Values from experiment

composition	unit cell (experimental)
Pb2P2S6 (monoclinic)	c = 11.37 Å
SrSe	a = 6.23 Å
Na6Cu8Sn3Se13 (cubic)	a = 18.48 Å
YbFCl (P4/nmm, PbFCl type (matlockite))	a = 3.94 Å, c = 6.83 Å